composition & method & standard entropy [J/(mol K)] \\
\hline
BiF3 (298 K) & experiment & 123 \\
YbCl3(H2O)6 (298 K) & experiment & 396 \\
NaPO3 (rhomb, 298 K) & experiment & 96 \\
CuF2 (P21/c, monoclinic, 298 K) & experiment & 77 \\
NaBrO3 (P213, 298 K) & experiment & 129 \\
BaCO3 (witherite, 298 K) & experiment & 112 \\
Se (amorphous, glassy) & experiment & 52 \\
MnSe (298 K) & experiment & 91 \\
KF (Fm-3m, NaCl type, 298 K) & experiment & 66 \\
Fe(OH)3 (298 K) & experiment & 105 \\
KClO4 (298.15 K) & experiment & 151 \\
UO2(OH)2(H2O) (orthorhombic, 298 K) & experiment & 192 \\